Reported measurements

H2S by measurement -> heat of fusion 2.43 kJ/mol
LiCl (Fm-3m, NaCl type) by measurement -> heat of fusion 19.9 kJ/mol